Reported measurements

| compound | core-level binding energy [eV], lab-measured |
|---|---|
| CsF (4p1/2, for Cs) | 170.7 |
| ZrV2H5.1 (2p3/2, relative to Fermi level, for V) | 512.9 |
| CdO (Cd 3d5/2, sputter-cleaned, for Cd) | 404.4 |
| As2O5 (3d, for As) | 44.9 |
| Ba0.9Ce0.1MnO3 (powder, 2H hexagonal perovskite, Mn 2p3/2, Mn(IV) component; minor secondary phases present, for Mn) | 642.4 |
| KI (3d5/2, relative to conduction band bottom, for I) | 622.3 |
| SiO2 (powder, quartz, 1s, referenced to adventitious C 1s 284.8 eV, for O) | 532.4 |
| Na2SiO3 (2p, for Si) | 102 |
| Th (4p3/2, for Th) | 966.4 |
| NiO (2p3/2, for Ni) | 854.2 |
| Te (4s, for Te) | 169.6 |
| Pd (4p, for Pd) | 51 |
| As (3d3/2, elemental As on chemically cleaned InGaAs surface, for As) | 42.5 |
| Cr (2s, for Cr) | 696.4 |
| Ga2O3 (3p1/2, for Ga) | 110 |
| AlN (film, Al 2p, as-deposited sputtered film containing some metallic Al, for Al) | 75.4 |
| As (3s1/2, for As) | 204 |
| K2Ni(CN)4 (3s, for Ni) | 113 |
| MnO2 (1s, for O) | 529.2 |
| WO3 (powder, monoclinic, W 4f5/2, W6+, for W) | 37.7 |
| Re (3p1/2, for Re) | 2682 |
| Rh2O3 (O 1s, referenced to adventitious C 1s at 284.6 eV, for O) | 530 |
| U (6p3/2, for U) | 17 |
| CuO (2p, relative to highest occupied level, for Cu) | 933 |
| NiO (2p3/2 main line, thermally grown oxide, for Ni) | 854.8 |
| GeO2 (3p3/2, for Ge) | 125 |
| NaPO3 (2s, for P) | 192 |
| SiO2 (amorphous, film, 2p, oxide on Si, for Si) | 103.4 |
| BiOBr (powder, 1s, lower of two fitted peaks, for O) | 529.3 |
| TiO2 (surface oxide on worn TiB2, for Ti) | 458.7 |
| Sn2S3 (S 2p3/2, surface-cleaned, for S) | 161.49 |
| Sn2S3 (3d5/2, lower-energy of two Sn components, for Sn) | 485.82 |